Measured properties

composition	bond length (measured) [Å]
BeSO4(H2O)4 (average in BeO4 groups, for Be-O)	1.618
Mn(HSeO4)2 (mean, Se-OH bond, O is hydrogen donor, for Se-O)	1.705
MnS (Fm-3m, rock-salt, for Mn-S)	2.61
K2MoOF5(H2O) (terminal oxo, for Mo-O)	1.66
Ba(ClO3)2(H2O) (water O-H, for O-H)	0.958
V2O5 (Pmmn, orthorhombic, shortest of six unequal V-O distances, for V-O)	1.59
Mo3Si (Pm-3n, A15, for Mo-Mo)	2.45
Mg28Ge10O48 (Pbam, Mg(2)-O(5), for Mg-O)	2.136